Measured properties

composition, source, activation energy of diffusion [kJ/mol]
"Zr (Im-3m, polycrystal, β, for Mo, 1173 to 1473 K)", lab-measured, 185.9
"Co (for Zn, 1396 to 1573 K)", lab-measured, 255